| formula | Néel temperature [K], measured |
|---|---|
| NpSn3 (Pm-3m, AuCu3 type) | 9.5 |
| YBa2(Cu0.91Fe0.09)3O6.1 (tetragonal, Cu(2) site, Fe probe) | 415 |
| CuF2(H2O)2 | 11 |
| CaFeSi2O6 (hedenbergite, monoclinic pyroxene) | 35 |
| FeTiO3 (corundum structure) | 58 |
| KFe3(SO4)2(OH)6 (R-3m, jarosite, upper of two transitions) | 64.5 |
| YBa2(Cu0.91Fe0.09)3O6.1 (powder, tetragonal, quenched, nonsuperconducting) | 415 |
| Cd2Os2O7 (pyrochlore, coincides with metal-insulator transition) | 226 |
| PrOs4As12 (Im-3, filled skutterudite) | 2.2 |
| Dy | 177 |
| SrFeO3 | 134 |
| Gd2Ti2O7 (approximate) | 1 |
| CePtSi2 (Cmcm, polycrystal, CeNiGe2 type) | 1.9 |
| GdFe2Ge2 (I4/mmm, ThCr2Si2 type) | 11 |
| TbAs (powder, cubic) | 10.5 |
| MnF2 (bct magnetic-ion lattice) | 67 |
| Ba2YbRuO6 (double perovskite) | 48 |
| YFeO3 (orthorhombic distorted perovskite, canted antiferromagnet, printed as Curie temperature) | 643 |
| GdSr2RuCu2O8 (powder) | 136 |
| EuGd2O4 (orthorhombic) | 4.5 |
| MnF2 | 66.8 |
| U2N2As (hexagonal) | 415 |
| GdFeO3 (ordering of Fe ions) | 650 |
| NiO | 530 |